Measurements on Fe0.925Si0.075 (along [111], 77 K) yield a saturation magnetostriction of -2 10⁻⁶.
By experiment, one obtains for Fe40Ni40B20 (amorphous) a saturation magnetostriction of 14 10⁻⁶.
Measurements on Fe3O4 (Fd-3m, spinel) yield a saturation magnetostriction of 41 10⁻⁶.
By experiment, one obtains for Ni (polycrystal, soft) a saturation magnetostriction of -40 10⁻⁶.
Measurements on Fe80B20 (amorphous, 298 K) yield a saturation magnetostriction of 39 10⁻⁶.
By experiment, one obtains for Fe80B20 (amorphous, 298 K) a saturation magnetostriction of 35 10⁻⁶.
Measurements on Fe0.208Ni0.792 (polycrystal, 80 wt% Ni) yield a saturation magnetostriction of 2 10⁻⁶.
Measurements on Fe0.966Mo0.034 (along [111], 293 K) yield a saturation magnetostriction of -10 10⁻⁶.